Laboratory data

Experiments find that La2O3 (film, at 550 nm, sputtered film) has a refractive index of 1.76.
Experiments find that CaCO3 (at 589 nm, biaxial polymorph, least principal value) has a refractive index of 1.53.
Experiments find that LiAlSi2O6 (at 589 nm, spodumene, middle principal value) has a refractive index of 1.665.
Experiments find that K5Ca2Al9Si23O64(H2O)24 (at 589 nm, merlinoite, average index, natural sample with minor Ba and Na) has a refractive index of 1.494.
Experiments find that Mn4Be3(SiO4)3S (at 589 nm, helvine, natural mineral) has a refractive index of 1.739.
Experiment gives Lu2SiO5 (C2/c, at 420 nm, Ce-doped) a refractive index of 1.82.
Experiments find that Au (at 1000 nm) has a refractive index of 0.24.
Experiments find that CsI (at 1030 nm) has a refractive index of 1.756.
Experiment gives PbSe (at 1060 nm) a refractive index of 4.624.
Experiment gives C (diamond, mid-infrared) a refractive index of 2.3.
Experiment gives Si (amorphous, at 619.9 nm) a refractive index of 4.23.
Experiments find that Na3Fe(SO4)3(H2O)3 (at 589 nm, ferronatrite) has a refractive index of 1.559.
Experiment gives CaAl2Si2O8 (at 589 nm, anorthite, middle principal value) a refractive index of 1.585.
Experiments find that Ti(SO4)2(H2O)4 (at 589 nm, least principal value) has a refractive index of 1.5.
Experiment gives Y2O3 (film, at 550 nm, e-beam evaporated) a refractive index of 1.82.
Experiments find that CoSiF6(H2O)6 (at 589 nm, along c) has a refractive index of 1.387.
Experiments find that Ca10(PO4)6(OH)2 (P21/c, at 583 nm, monoclinic hydroxyapatite, hydrothermally grown, mimetically twinned, in the basal plane) has a refractive index of 1.65.
Experiment gives CaTiSiO5 (at 589 nm, titanite, mean index) a refractive index of 1.95.
Experiment gives Cu3(CO3)2(OH)2 (at 589 nm, azurite) a refractive index of 1.73.
Experiment gives Ca3Si2O7 (at 589 nm, kilchoanite, least principal value) a refractive index of 1.647.
Experiments find that Na2.58Al21.81O34 (β-alumina, along c) has a refractive index of 1.6254.
Experiments find that GaP (at 540 nm, cubic, -43m) has a refractive index of 3.4595.
Experiment gives Be3Al2Si6O18 (at 589 nm, beryl, natural emerald, Borur, Colombia, in the basal plane) a refractive index of 1.576.
Experiment gives MoO3 (film, at 700 nm, CVD on Si at 200 °C, effective value) a refractive index of 1.97.